## Ni (polycrystal, paramagnetic region, for Co, 973 to 1463 K)
Experimental results
activation energy of diffusion: 64.7 kcal/mol

## Fe0.9Pd0.1 (chemical interdiffusion, for Fe, 1373 to 1523 K)
Experimental results
activation energy of diffusion: 65.4 kcal/mol

## U (γ, chemical diffusion, dilute solute, for Cr, 1173 to 1273 K)
Experimental results
activation energy of diffusion: 34 kcal/mol

## Sn (for Sb, along [100], 465 to 499 K)
Experimental results
activation energy of diffusion: 29.4 kcal/mol